Measured properties

compound & method & melting point [°C] \\
\hline
Ta3B2 (P4/mbm, D5a, incongruent, peritectic decomposition) & experiment & 2120 \\
S2F10 & experiment & -52.7 \\
Al2O3 (R-3c, ceramic, α, ~99% pure) & experiment & 2050 \\
LiNO3 & experiment & 253 \\
Mo2C (α, congruent) & experiment & 2480 \\
MoCl3O & experiment & 308 \\
Al3Mg2 (Fd-3m, β, congruent) & experiment & 451 \\
InHg & experiment & -18.5 \\
TiC (Fm-3m, rock salt) & experiment & 3140 \\
AlNH4(SO4)2(H2O)12 & experiment & 94.5 \\
Mg2Si & experiment & 1087 \\
PSBr3 & experiment & 39 \\
ClF2BF4 & experiment & 30 \\
Xe(OClO3)2 (solid, melts with decomposition) & experiment & 0 \\
AgCl (cerargyrite) & experiment & 455 \\
Cr11Ge19 (incongruent (peritectic)) & experiment & 955 \\